Ba0.92Ca0.08TiO3 (ceramic, poled, 298 K) by measurement -> piezoelectric coefficient d15 228 pC/N
BaTiO3 (tetragonal, 298 K) by measurement -> piezoelectric coefficient d15 392 pC/N
ZnS (P63mc, wurtzite) by measurement -> piezoelectric coefficient d15 -2.8 pC/N
SrBi2Nb1.9V0.1O9 (ceramic, hot-forged, grain-oriented) by measurement -> piezoelectric coefficient d15 24.8 pC/N
LiTaO3 by measurement -> piezoelectric coefficient d15 23.1 pC/N
CdS (hexagonal, 298 K) by measurement -> piezoelectric coefficient d15 -13.98 pC/N
LiNbO3 (approximate) by measurement -> piezoelectric coefficient d15 75 pC/N
LiNbO3 (from extensional vibration mode, 298 K) by measurement -> piezoelectric coefficient d15 73.7 pC/N